Reported measurements

By experiment, one obtains for NaClO3 a melting point of 262 °C.
Measurements on GaBr3 (Pbca) yield a melting point of 124.1 °C.
By experiment, one obtains for Tb a melting point of 1355 °C.
By experiment, one obtains for Rb4GeP4Se12 (orthorhombic, congruent) a melting point of 416 °C.
By experiment, one obtains for Pt0.8Ir0.2 a melting point of 1840 °C.
By experiment, one obtains for ErB66 (cubic) a melting point of 2150 °C.
Measurements on B2O3 (crystalline) yield a melting point of 450 °C.
Measurements on V2C (incongruent (peritectic)) yield a melting point of 2187 °C.
Measurements on Se yield a melting point of 220 °C.
By experiment, one obtains for Cu2GeSe3 a melting point of 770 °C.
By experiment, one obtains for CaFeSiO4 (olivine) a melting point of 1208 °C.
By experiment, one obtains for LiAsO3 (C2/c) a melting point of 745 °C.
By experiment, one obtains for ThO2 a melting point of 3378 °C.
By experiment, one obtains for BaFCl (tetragonal) a melting point of 1008 °C.
Measurements on S2Cl2 yield a melting point of -79 °C.
By experiment, one obtains for Cr2Zr a melting point of 1700 °C.
By experiment, one obtains for Pb2As2S5 (dufrenoysite) a melting point of 525 °C.
Measurements on CsI (Tl-activated) yield a melting point of 621 °C.
By experiment, one obtains for NaI a melting point of 667 °C.
By experiment, one obtains for Li5Tl2 a melting point of 448 °C.
By experiment, one obtains for Cs2Mo3O10 (after dehydration of the monohydrate) a melting point of 535 °C.
By experiment, one obtains for PuPd3 (Pm-3m, Cu3Au type, congruent) a melting point of 1500 °C.
Measurements on UB12 yield a melting point of 2232 °C.
Measurements on La(NO3)3(H2O)5 yield a melting point of 40 °C.